Laboratory data

PtSi (film, beam-reacted thin film on Si, second sample set) | measured | resistivity 28 μΩ cm
Ir (fcc) | measured | resistivity 5.5 μΩ cm
SN (linear polymer (SN)x, conductivity, perpendicular to the chains, 300 K) | measured | resistivity 100000 μΩ cm
In (ideal part, residual resistivity excluded; mean over directions, 273 K) | measured | resistivity 8.2 μΩ cm
Pt0.552Rh0.448 (polycrystal, 30 wt% Rh, annealed wire, 77 K) | measured | resistivity 13 μΩ cm
Ce3S4 (298 K) | measured | resistivity 400 μΩ cm
WSi2 (film, CVD, annealed at ≤1000 C) | measured | resistivity 40 μΩ cm
Mo0.666W0.334 (293 K) | measured | resistivity 9 μΩ cm
W (film, approximate, typical thin film) | measured | resistivity 9 μΩ cm
Cu0.354Au0.646 (400 K) | measured | resistivity 14 μΩ cm
Nb (residual resistivity subtracted, 200 K) | measured | resistivity 9.8 μΩ cm
Mo (1800 K) | measured | resistivity 49 μΩ cm
Tl2Mo6Se6 (alpha-batch sample B, along c, 298 K) | measured | resistivity 30 μΩ cm
Ti0.99899Mn0.00101 (P63/mmc, polycrystal, hcp, arc-melted, no heat treatment, 273 K) | measured | resistivity 44 μΩ cm
Au0.911Pd0.089 (polycrystal, 350 K) | measured | resistivity 5.8 μΩ cm
W (3033 K) | measured | resistivity 100 μΩ cm